As measured, Na0.96Al0.96Si2.04O6(H2O) (analcime, 298 K) is found to have a formation enthalpy of -3282.3 kJ/mol.

Na2HPO4(H2O)7 (monoclinic, 298 K) was studied experimentally, and its formation enthalpy equals -3821 kJ/mol.